Laboratory data

(ClS)2N(MoCl5(NSCl)) (P21/c, for Mo-N) by measurement -> bond length 1.75 Å
CuCrO2 (mcconnellite, for Cr-O) by measurement -> bond length 1.99 Å
Co2(OH)3Cl (R-3m, powder, Co(II)-Cl distance, for Co-Cl) by measurement -> bond length 2.53 Å
Ni3Se4 (for Ni-Se) by measurement -> bond length 2.47 Å
B2O3 (for B-O) by measurement -> bond length 1.36 Å
Ga2O3 (C2/m, β, Ga(2)-O(1) bond, octahedral Ga, for Ga-O) by measurement -> bond length 1.98 Å
MnF2 (P42/mnm, rutile, for Mn-F, 298 K) by measurement -> bond length 2.1 Å
C (graphite, approximate, within a layer, for C-C, in the basal plane) by measurement -> bond length 1.4 Å